{"formula": "KLa(MoO4)2 (I41/a, scheelite)", "source": "lab-measured", "unit cell": "a = 5.443 Å, c = 12.16 Å"}
{"formula": "TaB (γ, oC8)", "source": "lab-measured", "unit cell": "a = 3.28 Å"}